LiNb3O8 (monoclinic) by measurement -> unit cell c = 7.457 Å
GaAs (cubic) by measurement -> unit cell a = 5.653 Å
Al2Si2O5(OH)4 (kaolinite, triclinic cell, approximate reference values) by measurement -> unit cell a = 5.139 Å, b = 8.932 Å, c = 7.371 Å
CsGaSiO4 (powder, ABW type, Pc21n setting) by measurement -> unit cell a = 9.329 Å, b = 5.429 Å, c = 9.245 Å
H2O (ice) by measurement -> unit cell a = 4.52 Å, c = 7.37 Å
DyPdSn (TiNiSi type) by measurement -> unit cell a = 7.157 Å, b = 4.589 Å, c = 7.897 Å
ScH0.15 (80 K) by measurement -> unit cell a = 3.318 Å, c = 5.277 Å
SnS2 (hexagonal, grown by chlorine vapor transport, 730-680 C) by measurement -> unit cell a = 3.649 Å, c = 5.902 Å
NaPd3Si2 (orthorhombic) by measurement -> unit cell a = 5.685 Å, b = 9.764 Å, c = 7.047 Å
CsFeF4 (α, orthorhombic, 298 K) by measurement -> unit cell a = 7.796 Å
HfAl2 (P63/mmc, Zn2Mg type) by measurement -> unit cell a = 5.23 Å, c = 8.651 Å
MoSe2 (3R) by measurement -> unit cell a = 3.292 Å, c = 19.392 Å
Li0.02(K0.45Na0.55)0.98NbO3 (ceramic, orthorhombic perovskite, with 0.5 wt% ZnO sintering aid, Bmm2 setting) by measurement -> unit cell a = 5.661 Å, b = 3.938 Å, c = 5.628 Å
NiZn (P4/mmm, L1_0) by measurement -> unit cell a = 2.73 Å, c = 3.19 Å
YFeO3 (GdFeO3 type) by measurement -> unit cell a = 5.283 Å, b = 5.592 Å, c = 7.603 Å
Li4B4Ga3O12Cl (F-43c, polycrystal, cubic boracite) by measurement -> unit cell a = 13.1 Å
TlPF6 (Pa-3, KPF6 type, cubic) by measurement -> unit cell a = 7.94 Å
NbTe2 (NbTe2 type, monoclinic, 298 K) by measurement -> unit cell a = 19.39 Å, b = 3.642 Å, c = 9.375 Å
WC (hexagonal) by measurement -> unit cell a = 2.91 Å, c = 2.84 Å
Sr2Ta2O7 (123 K) by measurement -> unit cell a = 3.94 Å, b = 27.15 Å, c = 5.692 Å
ZnGa2Te4 (tetragonal) by measurement -> unit cell c = 11.85 Å
PdCu (Pm-3m, CsCl type) by measurement -> unit cell a = 3.004 Å
OsCl4 (P4332, cubic) by measurement -> unit cell a = 9.95 Å
AmN (Fm-3m, NaCl type) by measurement -> unit cell a = 4.995 Å